{"formula": "Pd (293 K)", "source": "measured", "density [g/cm³]": 12.03}
{"formula": "MnTiO3 (R-3, pyrophanite)", "source": "measured", "density [g/cm³]": 4.54}
{"formula": "NbB", "source": "measured", "density [g/cm³]": 7.5}
{"formula": "La2S3 (β)", "source": "measured", "density [g/cm³]": 4.93}